{"formula": "Pd2ZrAl (polycrystal, Heusler, resistive midpoint)", "source": "experimental", "superconducting temperature [K]": 3.2}
{"formula": "Ba2Ca3Cu4O10", "source": "experimental", "superconducting temperature [K]": 105}
{"formula": "Ca3Rh4Ge13 (Pr3Rh4Sn13 type, cP40)", "source": "experimental", "superconducting temperature [K]": 2.1}
{"formula": "Fe0.1Co0.3Ni0.2Rh0.1Ir0.3Zr2 (I4/mcm, CuAl2 type)", "source": "experimental", "superconducting temperature [K]": 6.7}
{"formula": "MgB2 (film, approximate, two-step post-annealed film with MgO precipitates)", "source": "experimental", "superconducting temperature [K]": 35}
{"formula": "YBa2Cu2.94Ni0.06O7.00 (orthorhombic 1-2-3, zero resistance)", "source": "experimental", "superconducting temperature [K]": 82}
{"formula": "Bi2Sr2Ca2Cu3O10 (film, Bi2223, highest value measured on films)", "source": "experimental", "superconducting temperature [K]": 110.4}
{"formula": "YBa2Cu3O7 (film, epitaxial on SrTiO3)", "source": "experimental", "superconducting temperature [K]": 90.3}
{"formula": "Nb3Bi (Pm-3n, A15, high-pressure synthesis, composition approximate)", "source": "experimental", "superconducting temperature [K]": 3}
{"formula": "Mo4.8Si3C0.6 (filled Mn5Si3 type)", "source": "experimental", "superconducting temperature [K]": 7.6}
{"formula": "Sr2YRu0.8Cu0.2O6 (ceramic, orthorhombic double perovskite, resistive midpoint, broad transition)", "source": "experimental", "superconducting temperature [K]": 47}
{"formula": "PrRu4Sb12 (filled skutterudite)", "source": "experimental", "superconducting temperature [K]": 1.1}
{"formula": "Sr0.5La0.5FBiS2", "source": "experimental", "superconducting temperature [K]": 2.8}
{"formula": "LaFe2As2 (I4/mmm, ThCr2Si2 type)", "source": "experimental", "superconducting temperature [K]": 12}
{"formula": "V3Si (zero resistance)", "source": "experimental", "superconducting temperature [K]": 17.1}
{"formula": "CeCu2Si2 (I4/mmm, ThCr2Si2 type, approximate, sample dependent)", "source": "experimental", "superconducting temperature [K]": 0.5}